Measured properties

composition, source, piezoelectric coefficient e31 [C/m²]
ZnO (wurtzite), experimental, -0.57
AlN (wurtzite), experimental, -0.58
Pb(Zn0.3333Nb0.6667)0.92Ti0.08O3 ([001]C-poled), experimental, -5.1
"BiFeO3 (film, effective thin-film coefficient e31,f, (100)-oriented film on LaNiO3/Pt/Ti/SiO2/Si)", experimental, -2.8